Experimental results

- Tl (from measurements near half the Debye temperature): Debye temperature (measured) 90 K
- Ga (α): Debye temperature (measured) 320 K
- NaI (Fm-3m, NaCl structure, from room-temperature elastic constants, elastic, 298 K): Debye temperature (measured) 167 K
- Cr (Debye fit near T = 0.3 theta, calorimetric): Debye temperature (measured) 430 K
- Mg (low-temperature limit, calorimetric): Debye temperature (measured) 406 K
- NbC0.48 (ε-Fe2N type, calorimetric): Debye temperature (measured) 464 K
- La (fit where heat capacity is half the Dulong-Petit value, calorimetric): Debye temperature (measured) 132 K
- As2S3 (amorphous, glass, from Cp-T curves up to Tg, ±50 K, calorimetric): Debye temperature (measured) 450 K
- LuNi2B2C (calorimetric, 2 to 400 K): Debye temperature (measured) 345 K
- Ge (Fd-3m, diamond, 298 K): Debye temperature (measured) 403 K
- Zn (fit where heat capacity is half the Dulong-Petit value, calorimetric): Debye temperature (measured) 234 K
- Al (calorimetric): Debye temperature (measured) 396 K